By experiment, one obtains for Ag0.70Pb1.60Bi1.35Sb1.35S6 (staročeskéite) a unit cell of a = 4.254 Å, b = 13.309 Å, c = 19.625 Å.
By experiment, one obtains for AgGa0.8In0.2Se2 (chalcopyrite) a unit cell of a = 6.012 Å, c = 11.028 Å.
By experiment, one obtains for PrPO4 (monazite) a unit cell of a = 6.76 Å, b = 6.981 Å, c = 6.434 Å.
By experiment, one obtains for Pd (Fm-3m, native mineral) a unit cell of a = 3.89 Å.
By experiment, one obtains for InBi (tetragonal) a unit cell of a = 5.015 Å, c = 4.78 Å.
By experiment, one obtains for Ba0.85Sr0.15Ti0.85Zr0.15O3 (ceramic, cubic perovskite, coexisting with tetragonal phase, 298 K) a unit cell of a = 4.018 Å.
By experiment, one obtains for Al2S3 (β, disordered wurtzite) a unit cell of a = 3.58 Å, c = 5.83 Å.
Measurements on Cu3Al4(PO4)2(OH)12(H2O)2 (sieleckiite, monoclinic) yield a unit cell of a = 11.711 Å, b = 6.923 Å, c = 9.828 Å.
Measurements on CuTi (P4/nmm, B11) yield a unit cell of a = 3.12 Å, c = 5.92 Å.
By experiment, one obtains for LiF (Fm-3m, rock salt) a unit cell of a = 4.014 Å.
By experiment, one obtains for RbGaGeSe4 (orthorhombic) a unit cell of a = 17.575 Å, b = 7.472 Å, c = 12.445 Å.
Measurements on Ni (powder, minor phase in annealed AB5 alloy) yield a unit cell of a = 3.53 Å.
Measurements on CdI2 (P63mc, C27) yield a unit cell of a = 4.25 Å, c = 13.7 Å.
Measurements on NaCa2Mg5AlSi7O22(OH)2 (edenite, 298 K) yield a unit cell of a = 9.84 Å, b = 17.95 Å, c = 5.31 Å.
By experiment, one obtains for Al23N5O27 (γ) a unit cell of a = 7.943 Å.
By experiment, one obtains for Ar (Fm-3m, fcc, solid argon) a unit cell of a = 5.311 Å.